formula	density (experimental) [g/cm³]
As (gray, rhombohedral, 293 K)	5.73
AgGaGe2Se6 (orthorhombic, calculated from X-ray cell)	4.959